K2SeO4 (298.15 K) was studied experimentally, and its formation enthalpy equals -1121.3 kJ/mol.